Laboratory data

| composition | breakdown field [MV/cm], experimental |
|---|---|
| NaCl (nominally pure, mean, 8 ms and 70 us impulses, 373 K) | 1.16 |
| AlN (film, polycrystalline, grown by MOMBE at 400 C, MISFET gate) | 1.2 |
| SiC (3C) | 1 |
| SiO2 (amorphous, fused quartz, dielectric strength of bulk commercial material, 293 K) | 0.16 |
| Sc2O3 (film, forward bias, 40 nm MBE film on n-GaN grown at 600 C, annealed at 1000 C in nitrogen) | 1.4 |
| SiC (3C) | 1.2 |
| C (Fd-3m, film, diamond, p-type, Pt Schottky diode) | 3.1 |
| BeO (ceramic, 99.5% pure sintered substrate, at 60 Hz) | 0.087 |
| SiC (6H) | 2.4 |
| SiO1.11N0.455 (amorphous, film) | 10 |
| SiO2 (amorphous, film, plasma CVD film, 200 nm thick) | 10 |
| Si3N4 (amorphous, film, LPCVD, 4-8 at.% H) | 10 |
| BN (polycrystal, hexagonal, pyrolytic (CVD), in oil, 298 K) | 6 |
| ZrO2 (film) | 4 |
| C (diamond, boron-doped CVD layer, Schottky diode) | 3.1 |
| SiC (F-43m, 3C, approximate) | 1 |